formula, source, heat capacity [J/(mol K)]
U (298 K), lab-measured, 27.87
C, lab-measured, 8.53